Reported measurements

composition & method & thermal conductivity [W/(m K)] \\
\hline
CuO (ceramic, 366.5 K) & experiment & 15.6 \\
W (373 K) & experiment & 150 \\
Pt0.9Ir0.1 (373.15 K) & experiment & 31.401 \\
Al2SiO4F2 (topaz, along a, 366 K) & experiment & 16.3 \\
Rh (273 K) & experiment & 153 \\
Mg2SiO4 (298 K) & experiment & 3.6 \\
BeO (ceramic, 773 K) & experiment & 70 \\
Li (273 K) & experiment & 82 \\
Al2O3 (ceramic, 99.9% purity, 293 K) & experiment & 30 \\
Ag0.01Sn0.99Se0.85S0.15 (polycrystal, lattice part, 823 K) & experiment & 0.11 \\
Si3N4 (ceramic, pressureless sintered, 298 K) & experiment & 27.9 \\
Hg (polycrystal, rhombohedral, 200 K) & experiment & 29 \\